Laboratory data

In the laboratory, SiO2 (α-quartz, 300 K) shows a piezoelectric coefficient e11 of 0.17 C/m².